- OsO4 (yellow, 298 K): formation enthalpy (lab-measured) -93.5 kcal/mol
- NaHS: formation enthalpy (lab-measured) -56.76 kcal/mol